Task: give the experimental result for GaN (film, Fe-related electron trap, thermal emission activation energy from Arrhenius plot, in HEMT buffer, for Fe, 303 to 343 K).
Answer: defect level below the conduction band 0.55 eV

Q: What defect level below the conduction band has been measured for GaAs (acceptor, labelled EL1, for Cr)?
A: 0.61 eV.

Task: give the experimental result for Si (phosphorus-vacancy complex (E-center), after electron irradiation, for P-V).
Answer: defect level below the conduction band 0.4 eV

Q: What defect level below the conduction band has been measured for GaAs (E3, irradiation-induced, for As vacancy-As interstitial pair)?
A: 0.3 eV.

Q: What defect level below the conduction band has been measured for Si (acceptor (-/0), tentative assignment, for interstitial Ti-H complex)?
A: 0.08 eV.

Q: What defect level below the conduction band has been measured for Si (deep donor, substitutional, for Au)?
A: 0.79 eV.

Task: give the experimental result for Si (E-center, for vacancy-phosphorus complex).
Answer: defect level below the conduction band 0.44 eV

Q: What defect level below the conduction band has been measured for Si (acceptor level, apparent activation energy, for Pt)?
A: 0.23 eV.

Q: What defect level below the conduction band has been measured for SiC (3C, donor, for N, 300 K)?
A: 0.06 eV.

Q: What defect level below the conduction band has been measured for Si (for Mg)?
A: 0.115 eV.

Q: What defect level below the conduction band has been measured for Si (donor, ion-implanted layer, for P)?
A: 0.045 eV.

Task: give the experimental result for GaAs (deep acceptor, Ga site, for Cr).
Answer: defect level below the conduction band 0.76 eV

Q: What defect level below the conduction band has been measured for GaN (carbon-related, for C)?
A: 3 eV.

Q: What defect level below the conduction band has been measured for Si (donor, for Sb)?
A: 0.043 eV.

Q: What defect level below the conduction band has been measured for Si (n-type, P-doped Czochralski, after rapid thermal processing, for divacancy)?
A: 0.4 eV.

Task: give the experimental result for Si (electron-irradiated, for vacancy-oxygen pair).
Answer: defect level below the conduction band 0.16 eV

Q: What defect level below the conduction band has been measured for GaP (thermal energy, for Zn-O complex, 300 K)?
A: 0.282 eV.

Q: What defect level below the conduction band has been measured for Si (n-type, P-doped Czochralski, after rapid thermal processing, for vacancy-oxygen complex)?
A: 0.18 eV.

Task: give the experimental result for Si (n-type, P-doped Czochralski, after rapid thermal processing, for Au).
Answer: defect level below the conduction band 0.53 eV

Task: give the experimental result for Si (acceptor, for Ni).
Answer: defect level below the conduction band 0.43 eV

Q: What defect level below the conduction band has been measured for InP (deep acceptor Fe2+/Fe3+, thermal activation energy, semi-insulating n-type, for Fe)?
A: 0.64 eV.

Q: What defect level below the conduction band has been measured for Si (for Ni)?
A: 0.37 eV.

Q: What defect level below the conduction band has been measured for Ge (donor, for P)?
A: 0.0128 eV.

Q: What defect level below the conduction band has been measured for AlSb (F-43m, donor, for Se)?
A: 0.147 eV.

Task: give the experimental result for TiO2 (acceptor, Sn4+ dopant, for Sn).
Answer: defect level below the conduction band 0.4 eV

Task: give the experimental result for Si (donor, interstitial Mn, substitutional B, for Mn-B pair).
Answer: defect level below the conduction band 0.55 eV

Task: give the experimental result for Si (acceptor, n-type, for Au).
Answer: defect level below the conduction band 0.54 eV

Q: What defect level below the conduction band has been measured for Ge (donor, low concentration, for Sb)?
A: 0.0097 eV.

Q: What defect level below the conduction band has been measured for Si (A center, 0/- transition, approximate, for vacancy-oxygen pair)?
A: 0.2 eV.

Task: give the experimental result for SiC (P63mc, 4H, acceptor, deeper of two Ti levels, for Ti).
Answer: defect level below the conduction band 0.17 eV

Q: What defect level below the conduction band has been measured for C (Fd-3m, diamond, donor, neutral ground level, for N2 pair (A center, nearest-neighbour substitutional nitrogen pair))?
A: 3.71 eV.

Task: give the experimental result for Si (for Ir).
Answer: defect level below the conduction band 0.385 eV